{"formula": "Sr3Ga2P4 (monoclinic, X-ray density, 200 K)", "source": "experimental", "density [g/cm³]": 3.9}
{"formula": "Ba6Y2Al4O15 (monoclinic, X-ray density)", "source": "experimental", "density [g/cm³]": 5.3}
{"formula": "Ca2Al2.91Fe0.09Si3O13H (clinozoisite, natural crystal, 3 mol% Fe end-member)", "source": "experimental", "density [g/cm³]": 3.4}
{"formula": "KFe(SO4)2 (yavapaiite, calculated from X-ray cell)", "source": "experimental", "density [g/cm³]": 2.9}
{"formula": "SrI2(H2O)6 (hexagonal)", "source": "experimental", "density [g/cm³]": 2.7}
{"formula": "TaC0.38 (β (hexagonal Ta2C))", "source": "experimental", "density [g/cm³]": 15}
{"formula": "UGe3 (Pm-3m, Cu3Au type)", "source": "experimental", "density [g/cm³]": 10}
{"formula": "Na2Mg3Al2Si8O22(OH)2 (glaucophane)", "source": "experimental", "density [g/cm³]": 3.2}